Some typical values of the band gap are 1.8 eV for Cs2TiBr6 and 2.5 eV for Cs2Tl2Cl6.